Experimental results

By experiment, one obtains for SiO (film, typical vacuum-evaporated capacitor dielectric) a static permittivity of 6. Measurements on K0.25Na0.75NbO3 (orthorhombic perovskite, pseudocubic direction, unpoled, along [110], 298 K) yield a static permittivity of 423. Measurements on Ta2O5 (film, thick film, sputtered) yield a static permittivity of 50. Measurements on Al2O3 (sapphire, 1 kHz to 10 GHz, in the basal plane) yield a static permittivity of 9.3.